Experimental results

When InP (direct, near 0 K, 0 K) is measured, the band gap is 1.42 eV.
Researchers measured TlBr (film, polycrystalline) and found that its band gap is 2.7 eV.
Researchers measured Rb2Te and found that its band gap is 3.3 eV.
When BN (hexagonal, approximate value) is measured, the band gap is 5.8 eV.
When ZnO (approximate value) is measured, the band gap is 3.4 eV.
Researchers measured AlSb (indirect, to X, 300 K) and found that its band gap is 1.61 eV.
When HfSe2 (P-3m1, film, 1T, approximate, about 15 nm thick MBE film, STS) is measured, the band gap is 1.1 eV.
When CdTe (one of two polymorphs, 298 K) is measured, the band gap is 1.5 eV.